Values from experiment

- Pd (673 K): thermal conductivity (experimental) 75.5 W/(m K)
- SiC (ceramic, engineering ceramic, density 3100 kg/m3, 298 K): thermal conductivity (experimental) 126 W/(m K)